Experimental results

Lu (P63/mmc, hcp, 198 K) by measurement -> elastic constant C33 82 GPa
CdS by measurement -> elastic constant C33 94 GPa
Ag3AsS3 (proustite, 298 K) by measurement -> elastic constant C33 40 GPa
FeSiO3 (ferrosilite, 298 K) by measurement -> elastic constant C33 175 GPa
KB5O8(H2O)4 (orthorhombic, 293 K) by measurement -> elastic constant C33 26 GPa
Tb by measurement -> elastic constant C33 74 GPa
Be (hexagonal) by measurement -> elastic constant C33 341 GPa
Mg0.8Fe0.2SiO3 (orthorhombic pyroxene, 298 K) by measurement -> elastic constant C33 216 GPa
BaB2O4 (β (trigonal), 298 K) by measurement -> elastic constant C33 53 GPa
Al2SiO5 (sillimanite) by measurement -> elastic constant C33 388 GPa
BaSO4 (barytes) by measurement -> elastic constant C33 105 GPa
ZnO (hexagonal) by measurement -> elastic constant C33 217 GPa
Al0.97Sc0.03N (film, c-axis oriented sputtered film, 298 K) by measurement -> elastic constant C33 346 GPa
SiO2 (low-temperature quartz, constant electric field, 298 K) by measurement -> elastic constant C33 107 GPa
H2O (ice, 268 K) by measurement -> elastic constant C33 15 GPa
C (P63/mmc, graphite) by measurement -> elastic constant C33 36 GPa
Mg1.84Fe0.15SiO4 (olivine) by measurement -> elastic constant C33 238 GPa
H2O (ice, 250 K) by measurement -> elastic constant C33 15 GPa
NaNO2 by measurement -> elastic constant C33 64 GPa
LiTaO3 by measurement -> elastic constant C33 271 GPa
ZnO (zincite) by measurement -> elastic constant C33 210 GPa
CaMgSi2O6 (diopside) by measurement -> elastic constant C33 238 GPa
SbSI (constant field, approximate, 273 K) by measurement -> elastic constant C33 10 GPa
RbH2AsO4 (tetragonal) by measurement -> elastic constant C33 39 GPa
Co (P63/mmc, hcp, 708 K) by measurement -> elastic constant C33 323 GPa
MoS2 by measurement -> elastic constant C33 52 GPa
Se (hexagonal, crystal with low-angle tilt boundaries, 298 K) by measurement -> elastic constant C33 80 GPa
LiNbO3 (constant electric field) by measurement -> elastic constant C33 245 GPa
KMg3AlSi3O10(OH)2 (phlogopite, natural crystal, monoclinic treated as hexagonal, 298 K) by measurement -> elastic constant C33 51 GPa
Gd (P63/mmc, hcp, 298 K) by measurement -> elastic constant C33 71 GPa
Co (P63/mmc, ε, hcp) by measurement -> elastic constant C33 335 GPa
Re (hexagonal, 298 K) by measurement -> elastic constant C33 684 GPa